Experimental results

compound	unit cell (experimental)
Pr (α, hexagonal)	a = 3.672 Å, c = 11.833 Å
HoMn2 (Fd-3m, C15)	a = 7.543 Å
Eu2O3 (monoclinic)	a = 14.082 Å, b = 3.604 Å, c = 8.778 Å
Tb2Fe17N2.3 (R-3m, Th2Zn17 type)	a = 8.66 Å, c = 12.66 Å
Ba8.00Ga15.80Cu0.020Sn30.11 (I-43m, 3.3e+19 carriers per cm³, type-VIII clathrate, n-type, 300 K)	a = 11.598 Å
I2 (orthorhombic, 110 K)	a = 7.136 Å, b = 4.686 Å, c = 9.784 Å
TiB2 (hexagonal)	a = 3.032 Å, c = 3.222 Å
Gd3TaO7 (pyrochlore, may have defect fluorite structure; pyrochlore-cell setting)	a = 10.64 Å